Gd4AlSi3 (CrB type) by measurement -> unit cell a = 4.32 Å, b = 10.66 Å, c = 3.87 Å
Ca(UO2)2(PO4)2(H2O)6.5 (H5_10) by measurement -> unit cell a = 6.99 Å, c = 8.44 Å
Nb5Sb4 by measurement -> unit cell a = 10.31 Å, c = 3.56 Å
Cr2S3 (powder, trigonal) by measurement -> unit cell a = 5.94 Å, c = 11.12 Å
NaSn18SbTe20 (cubic) by measurement -> unit cell a = 6.33 Å
Al4SiC4 (8H) by measurement -> unit cell a = 3.28 Å, c = 21.68 Å
Ta3Au (Im-3m, bcc (A2), metastable, rapidly quenched) by measurement -> unit cell a = 3.28 Å
Co (alpha, fcc) by measurement -> unit cell a = 3.54 Å
CaNH (Fm-3m, NaCl type, structure type probable) by measurement -> unit cell a = 5.16 Å
Cu0.836Be0.164 (Fm-3m, fcc (A1), solid solution limit) by measurement -> unit cell a = 3.57 Å
SrNH (rock-salt type (radical centres)) by measurement -> unit cell a = 5.45 Å
BaBe(PO4)F (babefphite) by measurement -> unit cell a = 6.89 Å, b = 16.81 Å, c = 6.9 Å
Na0.991Li0.009V2O5 by measurement -> unit cell a = 11.31 Å, b = 3.61 Å, c = 4.8 Å
KCuBr3 (monoclinic) by measurement -> unit cell a = 9.29 Å, b = 14.43 Å, c = 4.28 Å
Na2MgScF7 (orthorhombic weberite) by measurement -> unit cell a = 7.34 Å, b = 10.43 Å, c = 7.55 Å
Ba6(Sb12O18)(SbSe3)2(CO3)1.5O1.5 (P63/m, cetineite type) by measurement -> unit cell a = 14.5 Å, c = 5.62 Å
Ba(Co0.5Re0.5)O3 ((NH4)3FeF6 type) by measurement -> unit cell a = 8.09 Å
YFe11Ti (I4/mmm, ThMn12 type) by measurement -> unit cell c = 4.8 Å
F (α, below -227.60 C) by measurement -> unit cell a = 5.5 Å, c = 7.28 Å
Nb0.63Ir0.37 (P42/mnm, σ-phase) by measurement -> unit cell a = 9.87 Å, c = 5.06 Å
Fe (Fm-3m, γ (fcc), above 912 °C) by measurement -> unit cell a = 3.65 Å
BaLu2Se4 (CaFe2O4 type) by measurement -> unit cell a = 12.59 Å, b = 14.82 Å, c = 4.1 Å
Ce0.8Gd0.2O1.9 (Fm-3m) by measurement -> unit cell a = 5.42 Å
Pb8Na2(PO4)6 (P63/m, apatite) by measurement -> unit cell c = 7.19 Å